Experimental results

According to lab measurements, SiC (ceramic, α, pressureless-sintered dense commercial ceramic) has a Vickers hardness of 2500 kgf/mm².

In the laboratory, Mo (twice electron-beam remelted, 6 ppm O) shows a Vickers hardness of 145 kgf/mm².

According to lab measurements, TiN (film, approximate, hard coating) has a Vickers hardness of 2000 kgf/mm².

In the laboratory, W0.16NbMoTa (polycrystal, bcc, as laser-clad deposit, some gas porosity) shows a Vickers hardness of 476 kgf/mm².

According to lab measurements, Pd (pure, annealed at 800 C) has a Vickers hardness of 37 kgf/mm².

According to lab measurements, Fe80P15C5 (amorphous) has a Vickers hardness of 760 kgf/mm².

According to lab measurements, Ta (polycrystal, microcrystalline, hot-pressed powder) has a Vickers hardness of 447 kgf/mm².

In the laboratory, Si3N4 (ceramic, commercial dense grade) shows a Vickers hardness of 1500 kgf/mm².

In the laboratory, Mg (polycrystal, microhardness, hot extruded, 99% purity, 298 K) shows a Vickers hardness of 43 kgf/mm².

According to lab measurements, La has a Vickers hardness of 28 kgf/mm².

In the laboratory, Pd0.881Al0.102Ru0.017 (fcc, annealed) shows a Vickers hardness of 224 kgf/mm².

In the laboratory, Pt0.798Ir0.202 (polycrystal, annealed, typical value, composition converted from wt%) shows a Vickers hardness of 190 kgf/mm².

According to lab measurements, Nb0.2Ta0.8 (polycrystal, HV 0.2, sintered, cross-rolled to 0.25 mm, annealed 1170 °C 35 min) has a Vickers hardness of 117 kgf/mm².

According to lab measurements, B4C has a Vickers hardness of 3340 kgf/mm².

According to lab measurements, Y2C3 has a Vickers hardness of 900 kgf/mm².

According to lab measurements, NbB2 (50 g load, 294 K) has a Vickers hardness of 2900 kgf/mm².

According to lab measurements, CrN (film, HV 0.05 load, coating) has a Vickers hardness of 2306 kgf/mm².

According to lab measurements, TaC (cubic, load 50-1000 g) has a Vickers hardness of 2000 kgf/mm².

According to lab measurements, Cu60Zr40 (amorphous, melt-spun wire) has a Vickers hardness of 440 kgf/mm².

In the laboratory, NiAs (niccolite, anisotropic sections) shows a Vickers hardness of 336 kgf/mm².

In the laboratory, Ce (as cast) shows a Vickers hardness of 31 kgf/mm².

In the laboratory, Au (473 K) shows a Vickers hardness of 19 kgf/mm².

According to lab measurements, Ba8Ag3.4Ge41.5 (Pm-3n, clathrate-I) has a Vickers hardness of 456 kgf/mm².

According to lab measurements, WC (hexagonal, load 0.05 kgf) has a Vickers hardness of 2400 kgf/mm².

According to lab measurements, RbCl (undoped) has a Vickers hardness of 9.5 kgf/mm².

According to lab measurements, Nb0.05Mo0.95 (polycrystal, HV 10, sintered, rolled, annealed 1700 °C 45 min) has a Vickers hardness of 198 kgf/mm².

In the laboratory, TiN (HV1, typical mean value) shows a Vickers hardness of 2000 kgf/mm².

In the laboratory, OsB2 (Pmmn, (001) face, RuB2 type, load 100 g) shows a Vickers hardness of 3000 kgf/mm².

According to lab measurements, Fe2N (ξ, orthorhombic, approximate, nitrided layer on iron) has a Vickers hardness of 260 kgf/mm².

According to lab measurements, Re (P63/mmc, hcp (A3), annealed) has a Vickers hardness of 250 kgf/mm².

In the laboratory, Mo0.25V0.25Ti1.5Zr0.5Nb0.5 (bcc) shows a Vickers hardness of 346.6 kgf/mm².

In the laboratory, ZrSi2 (orthorhombic, HV 1) shows a Vickers hardness of 942 kgf/mm².